Measurements on CdO (cubic) yield a melting point of 1540 °C.
Measurements on HgCl2 (HgCl2 type) yield a melting point of 276 °C.
Measurements on Li3VO4 yield a melting point of 1230 °C.
By experiment, one obtains for Rb3Cd2Cl7 (incongruent) a melting point of 456 °C.